Experimental results

compound	microindentation hardness (lab-measured) [kgf/mm²]
HfC (fcc)	2700
Be (film, deposited at 625-685 °C, 298 K)	168
Cu (20 g load, 30 s dwell, 573 K)	54.5
MnS (Fm-3m, NaCl type)	170
Cu (film, electrodeposited from sulfate bath at 30 C, as deposited)	110
HfC (polycrystal, load 80-100 g, 10 s; hot-pressed and annealed)	2640
Na(Li1.5Al1.5)Al6(Si6O18)(BO3)3(OH)4 (elbaite, pink natural crystal, 0.42 wt% iron oxides)	1178
CoAl	530
RhBi4 (α, 10 g load, mean value)	105
Cu (metal side of diffusion-annealed Al-Cu joint)	42
W2C (hexagonal)	2150
C (diamond)	10060
Ge0.903Si0.097 (polycrystal, as-crystallized at 3600-10000 deg/min, homogeneous grains)	790
Nb3B4 (30 g load)	2290
NbSi2	1050
Cr7C3 (trigonal, 50 gf load)	2100
Al6Si2O13 (mullite)	1500
CuTlTe2	100
VC0.77 (load 50 g)	2170
HfN (50 gf load)	1640
V3Si (cubic, approximate)	1500
Sc5Si3	973
CuBr	21.2
TaC0.40 (β (hexagonal Ta2C))	810
FeAl3	990
TaC (Fm-3m, rock-salt (B1), 50 g load)	1800
InAs (zinc blende, 20 g load)	330
MoSi2 (C11b, 100 g load)	1290
CuGaSe2 (I-42d, chalcopyrite)	360
NbC0.82 (load 50 g)	2620
FeS2 (marcasite, natural mineral, mean value)	1113
HfC	2800